Researchers measured OsO4 (monoclinic) and found that its heat of fusion is 14 kJ/mol.

Researchers measured BrF5 (solid) and found that its heat of fusion is 5.7 kJ/mol.

When Na2WO4 (orthorhombic) is measured, the heat of fusion is 24 kJ/mol.

When B2O3 is measured, the heat of fusion is 22 kJ/mol.

Researchers measured CaBr2 and found that its heat of fusion is 29 kJ/mol.

Researchers measured H4P2O6 and found that its heat of fusion is 35 kJ/mol.

Researchers measured SiO2 (cristobalite) and found that its heat of fusion is 8.2 kJ/mol.

Researchers measured Cd (P63/mmc, hcp) and found that its heat of fusion is 6.2 kJ/mol.

Researchers measured Ag and found that its heat of fusion is 12 kJ/mol.

Researchers measured Bi and found that its heat of fusion is 10 kJ/mol.

Researchers measured WO3 and found that its heat of fusion is 73 kJ/mol.

Researchers measured Ca and found that its heat of fusion is 8.6 kJ/mol.

When BeBr2 is measured, the heat of fusion is 9.8 kJ/mol.

When Ni (Fm-3m, fcc) is measured, the heat of fusion is 18 kJ/mol.

When CdCl2 is measured, the heat of fusion is 32 kJ/mol.

Researchers measured CaSiO3 (pseudowollastonite) and found that its heat of fusion is 56 kJ/mol.

When FeCl3 (R-3, melts with decomposition) is measured, the heat of fusion is 43 kJ/mol.

Researchers measured LiNO3(H2O)3 (congruent melting) and found that its heat of fusion is 36 kJ/mol.

Researchers measured HgI2 and found that its heat of fusion is 19 kJ/mol.

Researchers measured NaF and found that its heat of fusion is 33 kJ/mol.

When COS is measured, the heat of fusion is 4.7 kJ/mol.

When CdCl2 is measured, the heat of fusion is 30 kJ/mol.

When Ar (solid) is measured, the heat of fusion is 1.2 kJ/mol.

Researchers measured B2O3 (hexagonal) and found that its heat of fusion is 23 kJ/mol.

Researchers measured Co (γ) and found that its heat of fusion is 16 kJ/mol.

When NiSi is measured, the heat of fusion is 43 kJ/mol.

When V is measured, the heat of fusion is 21 kJ/mol.

When Mn (δ) is measured, the heat of fusion is 12 kJ/mol.

Researchers measured MgO and found that its heat of fusion is 77 kJ/mol.

When MoOCl3 is measured, the heat of fusion is 22 kJ/mol.

When Mg (P63/mmc, A3) is measured, the heat of fusion is 9 kJ/mol.

When LaF3 (hexagonal) is measured, the heat of fusion is 50 kJ/mol.